Reported measurements

Experiments find that LiAlSi2O6(H2O) (bikitaite) has a unit cell of a = 8.63 Å, b = 4.95 Å, c = 7.64 Å.
Experiments find that Hf (P63/mmc, hcp, 298 K) has a unit cell of a = 3.2 Å, c = 5.07 Å.
Experiment gives Bi4U3 (cI28) a unit cell of a = 9.35 Å.
Experiment gives Ni3N (P6322) a unit cell of a = 4.63 Å, c = 4.31 Å.
Experiment gives Na2B8O13 a unit cell of a = 6.51 Å, b = 17.8 Å, c = 8.38 Å.
Experiment gives Mg3Bi2 a unit cell of a = 4.64 Å, c = 7.4 Å.
Experiment gives C60 (pristine) a unit cell of a = 14.23 Å.
Experiment gives NdVO3 (orthorhombic perovskite, Pbnm, 298 K) a unit cell of a = 5.45 Å, b = 5.58 Å, c = 7.74 Å.
Experiment gives UPb3 (AuCu3 type) a unit cell of a = 4.79 Å.
Experiments find that Te(OH)6(Rb3P3O9)(H2O) has a unit cell of a = 15.56 Å, b = 8.38 Å, c = 13.71 Å.
Experiment gives K1.75Pt(CN)4(H2O)1.5 (triclinic, Delaunay-reduced cell) a unit cell of a = 10.36 Å, b = 11.83 Å, c = 9.3 Å.
Experiment gives NdCo4B4 (P42/n, NdCo4B4 type) a unit cell of a = 7.07 Å, c = 3.82 Å.